compound, source, thermal conductivity [W/(m K)]
"Zr0.924Y0.076O1.962 (ceramic, fluorite, 7 wt% Y2O3 in ZrO2, 973 K)", measured, 2.3
Y3Al5O12 (250 K), measured, 16.7
Np (298 K), measured, 6.28
"Mg6Si8O20(OH)4 (polycrystal, talc, 298 K)", measured, 6.1
"TiO2 (P42/mnm, ceramic, rutile, 1273 K)", measured, 3.3
"Li (polycrystal, 373.2 K)", measured, 82
"LiF (typical, depends on purity and specimen size, 1 K)", measured, 10
"Ga (orthorhombic, along c, 293 K)", measured, 15.99
Si (773 K), measured, 45
"Ni (smoothed by polynomial fit, 800 K)", measured, 67.271
"U (α, 700 K)", measured, 36.4
"BP (cubic, 298 K)", measured, 500